Laboratory data

NaFeSO4F (monoclinic) by measurement -> unit cell a = 6.68 Å, b = 8.706 Å, c = 7.191 Å
NaAl(PO4)F (lacroixite, monoclinic) by measurement -> unit cell a = 6.415 Å
SbNbO4 (300 K) by measurement -> unit cell a = 5.557 Å, b = 4.932 Å, c = 11.795 Å
NaAl11O17 (P63/mmc, β-alumina, nonstoichiometric, about 25% excess Na2O) by measurement -> unit cell a = 5.59 Å, c = 22.53 Å
Sr2FeMoO6 (I4/m, tetragonal double perovskite, 11.69% Fe/Mo antisite defects) by measurement -> unit cell a = 5.574 Å, c = 7.899 Å
Tl2Ba2CaCu2O8 by measurement -> unit cell a = 5.44 Å, b = 5.44 Å, c = 29.37 Å
Pb6In10S21 (monoclinic) by measurement -> unit cell a = 27.629 Å, b = 3.863 Å, c = 15.705 Å
Fe3(SO4)4(H2O)14 (römerite) by measurement -> unit cell a = 6.48 Å, b = 15.26 Å, c = 6.27 Å
NiFeCrO4 (Fd-3m, spinel) by measurement -> unit cell a = 8.305 Å
Ga3Y5 (P63/mcm, Si3Mn5 type) by measurement -> unit cell a = 8.567 Å, c = 6.468 Å
ZnGa2S4 (I-4) by measurement -> unit cell a = 5.27 Å, c = 10.4 Å
Au4In3Sn3 (Pt2Sn3 type) by measurement -> unit cell a = 4.5 Å